Reported measurements

Experiment gives NH4Br (CsCl structure) a unit cell of a = 4.055 Å.
Experiment gives PdSn2 (Cf type, low-temperature form) a unit cell of a = 6.55 Å, c = 24.57 Å.
Experiment gives Au2AlTi (Pm-3m, CsCl type, annealed at 500 C) a unit cell of a = 3.2 Å.
Experiments find that K2Sn4Se8 (monoclinic) has a unit cell of a = 6.436 Å, b = 18.934 Å, c = 7.417 Å.
Experiment gives Ni2RhS4 (Fd-3m, spinel) a unit cell of a = 9.6 Å.
Experiment gives HgAl2Te4 (tetragonal, larger tetragonal cell) a unit cell of a = 8.508 Å, c = 48.665 Å.
Experiments find that Ca8Al4(OH)24(CO3)0.78Cl1.30(OH)1.14(H2O)11.02 (hydrocalumite) has a unit cell of b = 11.523 Å, c = 16.271 Å.
Experiment gives YH0.12 (300 K) a unit cell of a = 3.654 Å, c = 5.765 Å.
Experiments find that CdMn2O4 (tetragonal spinel) has a unit cell of a = 8.22 Å, c = 9.87 Å.
Experiment gives C15.8FeCl2 (stage 2 graphite intercalation compound, c-axis identity period (layer repeat)) a unit cell of c = 12.85 Å.
Experiments find that In (298 K) has a unit cell of a = 3.24 Å, c = 4.94 Å.
Experiment gives LiNi0.78Co0.1Mn0.1Al0.02O2 (R-3m, powder, α-NaFeO2 type) a unit cell of a = 2.87 Å, c = 14.211 Å.
Experiment gives Ge130P42Te21 (P42/mnm, type-III clathrate) a unit cell of a = 19.948 Å, c = 10.44 Å.
Experiment gives Ce3I(SiS4)2 (monoclinic) a unit cell of b = 7.856 Å.
Experiment gives CaNiSi2O6 (clinopyroxene) a unit cell of a = 9.734 Å, b = 8.891 Å, c = 5.228 Å.
Experiment gives Mo2BC (orthorhombic) a unit cell of a = 3.09 Å, b = 17.35 Å, c = 3.05 Å.
Experiment gives Fe0.7Co0.3 (Im-3m, bcc) a unit cell of a = 2.86 Å.
Experiment gives K3TbF7 (Fm-3m, cubic) a unit cell of a = 9.085 Å.
Experiments find that Co21W2B6 (Fm-3m, Cr23C6 type (tau)) has a unit cell of a = 10.506 Å.
Experiment gives Na5Fe3F14 (P42212, γ, tetragonal chiolite type, quenched high-temperature phase, 298 K) a unit cell of a = 7.34 Å.
Experiment gives Mn (film, body-centered tetragonal, pseudomorphic on V(001), up to 15 A thick) a unit cell of a = 3.023 Å, c = 2.92 Å.
Experiments find that (NO)Tb2(NO3)7(H2O)4 has a unit cell of a = 8.101 Å, b = 11.459 Å, c = 21.1 Å.
Experiment gives CoPt (P4/mmm, CuAu (L1_0) type, ordered, face-centred tetragonal cell) a unit cell of a = 3.793 Å, c = 3.675 Å.
Experiments find that SiO2 (low tridymite (monoclinic), 293 K) has a unit cell of a = 18.48 Å, b = 4.99 Å, c = 23.83 Å.
Experiments find that SF6 (I-43m, cubic) has a unit cell of a = 5.915 Å.
Experiment gives NaNbO3 (orthorhombic perovskite, cell with c = 3.8795 A) a unit cell of a = 5.505 Å, b = 5.568 Å, c = 3.88 Å.
Experiments find that Rb2Pt(SCN)6 has a unit cell of a = 6.76 Å, c = 10.49 Å.
Experiment gives NaSn0.5Mn0.5S2 (trigonal) a unit cell of a = 3.711 Å, c = 20 Å.
Experiments find that TbCr3S6 (orthorhombic) has a unit cell of a = 12.76 Å, b = 10.95 Å, c = 10.6 Å.
Experiment gives Cd0.2Fe1.8SnS4 (Fd-3m, spinel) a unit cell of a = 10.39 Å.
Experiment gives BaSi2O5 (orthorhombic) a unit cell of c = 13.51 Å.
Experiments find that CaMg(OH)(AsO4) (adelite) has a unit cell of a = 7.525 Å, b = 8.895 Å, c = 5.85 Å.